- CsNb6Cl12O2 (P21/c, shortest, within Nb6 cluster, for Nb-Nb): bond length (experimental) 2.804 Å
- Zn3(BO3)2 (C2/c, monoclinic, Zn(1)-O(3), for Zn-O): bond length (experimental) 1.944 Å
- Ba2ONa (Cmme, for Ba-O): bond length (experimental) 2.52 Å
- CaH2 (for Ca-H): bond length (experimental) 2.32 Å
- (NH4)2H2P2O7 (external oxygen E2, for P-O): bond length (experimental) 1.499 Å
- K(UO2)(AsO4)(H2O)3 (abernathyite, shorter uranyl bond, for U-O): bond length (experimental) 1.7 Å
- CdI2 (for Cd-I): bond length (experimental) 2.99 Å
- Mg2SiO4 (wadsleyite (β), mean of six, M2 site, for Mg-O): bond length (experimental) 2.084 Å
- Sn (metallic tin, four nearest neighbours, for Sn-Sn): bond length (experimental) 3.02 Å
- FeS (distorted NiAs-type superstructure, shortest Fe-Fe distance, below 140 C transition, for Fe-Fe, along c): bond length (experimental) 2.94 Å
- N3P3Br6 (exocyclic bond, for P-Br): bond length (experimental) 2.162 Å
- Mg3TeO6 (R-3, shortest Mg-O distance, for Mg-O): bond length (experimental) 2.029 Å
- Cs6C60 (powder, bcc, for Cs-C): bond length (experimental) 3.38 Å
- GaSb (for Ga-Sb): bond length (experimental) 2.64 Å
- RbF (Fm-3m, NaCl structure, for Rb-F, 298 K): bond length (experimental) 2.8258 Å
- SeO3 (cyclic tetramer, exocyclic oxygen, second of two, for Se-O): bond length (experimental) 1.56 Å